When BaBr2 (Pnma, C23, 298 K) is measured, the formation enthalpy is -754.5 kJ/mol.
When PbClF (tetragonal) is measured, the formation enthalpy is -534 kJ/mol.
When ZnTe (cubic) is measured, the formation enthalpy is -120 kJ/mol.
Researchers measured FeSO4(H2O)4 (rozenite, 298 K) and found that its formation enthalpy is -2129 kJ/mol.
Researchers measured Ca4Al2(OH)14(H2O)6 (AFm, 298 K) and found that its formation enthalpy is -8262.4 kJ/mol.
When H2SeO3 (298 K) is measured, the formation enthalpy is -531.3 kJ/mol.
Researchers measured Fe2TiO4 (ulvospinel, 298 K) and found that its formation enthalpy is -1488.5 kJ/mol.
When TaC (Fm-3m, rock-salt, 298 K) is measured, the formation enthalpy is -144.8 kJ/mol.
When K2SeO4 (derived from Gibbs energy and entropy, 298.15 K) is measured, the formation enthalpy is -1112.5 kJ/mol.
Researchers measured Ba2TiO4 (monoclinic, 298 K) and found that its formation enthalpy is -2233.4 kJ/mol.
When CrI2 (298 K) is measured, the formation enthalpy is -159 kJ/mol.
Researchers measured CaWO4 (I41/a, scheelite, 298 K) and found that its formation enthalpy is -1684 kJ/mol.